Laboratory data

| formula | optical gap [eV], lab-measured |
|---|---|
| MoSe2 (monolayer, PL emission energy, photoluminescence, 298 K) | 1.55 |
| Ga2O3 (C2/m, film, β, approximate, sol-gel film on c-plane sapphire) | 4.8 |
| In2Te3 (α, absorption, 290 K) | 1.03 |
| Ge2Sb2Te5 (film, fcc, indirect, absorption edge extrapolation) | 0.5 |
| Al0.17Ga0.83N (film, excitonic band edge, exciton binding energy not added, low-density photoluminescence, 1.8 K) | 3.83 |
| Y2O3 | 5.8 |
| La2SrFe1.8Cr0.2O7 (sol-gel (Pechini) prepared) | 1.66 |
| TiO2 (I41/amd, film, anatase, doped with 2.67 at% Nb, annealed at 400 °C) | 3.13 |
| TiO2 (amorphous, indirect transition) | 3.0 |
| Se71Te20Bi9 (amorphous, film, Tauc plot, 298 K) | 0.6 |
| IrS3 (polycrystal, defect pyrite, trigonally distorted, composition approximate (Ir2/3S2)) | 2.0 |
| Sr0.98Ba0.02SnO3 (powder, orthorhombic, UV-Vis reflectance) | 3.97 |
| Ga0.906Ge0.094N0.938 (film, 1.3e+18 carriers per cm³, wurtzite, direct Tauc plot, n-type, sputtered at 400 C, 120 W, UV-Vis Tauc plot, 298 K) | 3.02 |
| ZnO (film, heavily Al-doped, about 4 wt% Al, Burstein-Moss shifted, transmittance Tauc plot) | 3.61 |
| ZrO2 (film, spray-pyrolysed sol-gel film) | 5.9 |
| SbSI (light polarized perpendicular to spontaneous polarization, optical absorption) | 1.95 |
| Ga2O3 (β, along b) | 4.79 |
| As2S3 (amorphous) | 2.35 |
| OsP2 (ceramic, diffuse reflectance, 298 K) | 1.2 |
| As2Se3 (amorphous, film, extrapolated to 0 K, optical absorption, 0 K) | 2.0 |
| CdTe | 1.44 |
| BaTiO3 (ferroelectric perovskite, light polarised perpendicular to c, in the basal plane, 298 K) | 3.27 |
| Cd3In2Te6 (p-type) | 1.16 |
| NiO (film, indirect Tauc plot, sputtered 63 nm film, spectrophotometry) | 3.2 |
| Al0.2Ga0.8N (film, n-type, on sapphire, from transmission cut-off near 320 nm, nominal composition, optical transmission) | 3.88 |
| MoSe2 (monolayer, photoluminescence peak, CVD monolayer in lateral heterostructure with WSe2, photoluminescence) | 1.52 |
| Ga0.6In0.4P (film, continuous film 3-3.5 nm thick on GaP(111), ion-implanted and annealed, light absorption edge extrapolation) | 1.85 |
| EuTe (Fm-3m, 4f-5d edge, optical spectroscopy, 1.7 K) | 2.06 |
| As2S3 (amorphous, film, approximate value) | 2.4 |
| Zn0.99Cu0.01O (powder, micron-sized, Cu-doped, annealed at 1200 C) | 2.98 |
| LaMg0.3333Ta0.6667O2N (powder, perovskite, diffuse reflectance) | 2.1 |
| Ge2Sb2Te5 (amorphous, film, as-prepared, flash evaporated, about 200 nm thick) | 0.65 |